Values from experiment

In the laboratory, Ge (infrared Abbe number for 3-5 micron band) shows a Abbe number of 100.
In the laboratory, MgF2 (tetragonal) shows a Abbe number of 106.
In the laboratory, SiO2 (amorphous, e line) shows a Abbe number of 68.
In the laboratory, LiF shows a Abbe number of 99.
According to lab measurements, SiO2 (amorphous, d line (F, C), 293 K) has a Abbe number of 68.
In the laboratory, SiO2 (amorphous, synthetic fused silica) shows a Abbe number of 68.